Ga2S3 (β, 20 g load) by measurement -> microindentation hardness 500 kgf/mm²
VB2 by measurement -> microindentation hardness 2077 kgf/mm²
CuInSe2 (10 and 20 g loads) by measurement -> microindentation hardness 185 kgf/mm²
CrN (cubic) by measurement -> microindentation hardness 1093 kgf/mm²
CaF2 (fluorite) by measurement -> microindentation hardness 190 kgf/mm²
AgGaTe2 (I-42d, chalcopyrite) by measurement -> microindentation hardness 260 kgf/mm²
YSi2 (load 40-50 g) by measurement -> microindentation hardness 804 kgf/mm²
W5Si3 (tetragonal, T1, 100 g load) by measurement -> microindentation hardness 770 kgf/mm²